Task: give the experimental result for GaN (Ga vacancy or unspecified complex, for Ga vacancy).
Answer: defect level above the valence band 0.86 eV